[measured] InP (n-type, with Pt, 300 K): Schottky barrier for electrons = 0.54 eV
[measured] Ta2O5 (amorphous, film, effective barrier, top interface, sputtered W on Ta2O5, with W): Schottky barrier for electrons = 0.88 eV
[measured] SiC (P63mc, (0001) face, 4H, n-type, contact annealed at 500 C, with Ti0.58W0.42): Schottky barrier for electrons = 1.19 eV
[measured] GaAs (MESFET gate, highest value reached, with CoAl): Schottky barrier for electrons = 0.9 eV
[measured] InP ((100) face, n-type, chemically etched surface, with Al, 300 K): Schottky barrier for electrons = 0.5 eV
[measured] GaP (chemically prepared surface, with Au, 298 K): Schottky barrier for electrons = 1.28 eV
[measured] ZnO ((000-1) face, 60 min remote oxygen plasma cleaned, ideality factor 1.51, with Au): Schottky barrier for electrons = 0.51 eV
[measured] SiC (6H, n-type, with Mg, 300 K): Schottky barrier for electrons = 0.69 eV